Laboratory data

| composition | Young's modulus [GPa], experimental |
|---|---|
| Os (hexagonal, 298 K) | 620 |
| NaCl (approximate, 298 K) | 33 |
| Be (350 K) | 285 |
| Lu | 68.6 |
| CaF2 (polycrystal, cubic, polycrystal average from single-crystal data, 293 K) | 108 |
| Mo (>99% purity) | 324 |
| Pb (Fm-3m, fcc) | 15.7 |
| Mo (bcc) | 312 |
| WC (298 K) | 703 |
| Y3Al5O12 (Nd-doped, about 1e20 per cm3) | 300 |
| Fe (α, along [100]) | 125.53 |
| SiC (polycrystal, cubic, isotropic average from single-crystal data, 293 K) | 402 |
| U (polycrystal, alpha, gamma extruded, 298 K) | 205 |
| Tb (P63/mmc, hcp) | 57.47 |
| Ti (473 K) | 98.067 |
| Li (low reliability, 83 K) | 11.5 |
| Ti2AlN (ceramic, field-assisted sintered 0.25 h at 1400C, high phase purity, 298 K) | 252 |
| Ni | 198 |
| Fe80P20 (amorphous) | 130 |
| BN (F-43m, zincblende) | 833 |
| Ti (polycrystal) | 106.9 |
| Fe (strong wire, along its axis) | 220 |
| Fe (ingot iron, 99.9+%) | 208 |
| Cu6Sn5 | 112.3 |
| Pt (polycrystal, tube, 291 K) | 164.46 |
| Al87Fe6.7Ce6.3 (amorphous) | 59 |
| Mo | 344.7 |
| Bi2O3 (P-421c, film, β (tetragonal), 490 nm film on fused quartz, (021) oriented) | 90 |
| W | 387 |
| Al (298 K) | 66.69 |
| BeO (ceramic, 99.5% pure) | 350 |
| CsBr (polycrystal, Hill average computed from single-crystal elastic constants, 300 K) | 22.2 |